Reported measurements

## Ga2O3 (β, along b, 298 K)
Lab-measured results
electronic permittivity: 3.7